Laboratory data

Ni (Fm-3m, fcc, low-temperature limit, calorimetric, 0 K) was studied experimentally, and its Debye temperature equals 470 K.

Tb (from measurements near half the Debye temperature) was studied experimentally, and its Debye temperature equals 175 K.